Experimental results

composition, source, unit cell
Ca4Be2Al2Si9O26(OH)2 (bavenite), measured, "a = 19.39 Å, b = 23.19 Å, c = 5 Å"
"Ti3Ir (Pm-3n, A15)", measured, a = 5.01 Å
"Mn2VAl (Fm-3m, polycrystal, L2_1 Heusler, as-cast, partial atomic disorder, 298 K)", measured, a = 5.91 Å
"InSb (InSb-II, tetragonal, metastable, quenched at 77 K from 26 kbar and 373 K)", measured, "a = 5.86 Å, c = 3.1 Å"